Measured properties

[measured] NaCa2Al5Si5O20(H2O)6 (thomsonite): unit cell = a = 13.09 Å, b = 13.05 Å, c = 13.23 Å
[measured] V42Fe8.3Ti26Cr23.7 (Im-3m, bcc): unit cell = a = 3.032 Å
[measured] Ba3NdRu2O9 (P63/mmc, 6H perovskite): unit cell = a = 5.932 Å, c = 14.759 Å
[measured] CeZn (Pm-3m, B2): unit cell = a = 3.71 Å
[measured] CoAl0.5Fe1.5O4 (Fd-3m, powder, spinel, 295 K): unit cell = a = 8.325 Å
[measured] ThC2 (monoclinic, slightly carbon-deficient ThC2-x): unit cell = b = 4.24 Å
[measured] HoInAu (P-62m, powder, Fe2P type): unit cell = c = 3.877 Å
[measured] LaNiIn (P-62m, Fe2P type): unit cell = a = 7.613 Å, c = 4.035 Å
[measured] BP (cubic): unit cell = a = 4.53 Å
[measured] NaLaS2 (Fm-3m, NaCl type, cations statistically distributed): unit cell = a = 5.881 Å
[measured] ZrSe2 (P-3m1, C6): unit cell = a = 3.772 Å, c = 6.125 Å
[measured] LiCoPO4 (olivine): unit cell = a = 10.2 Å, b = 5.919 Å, c = 4.689 Å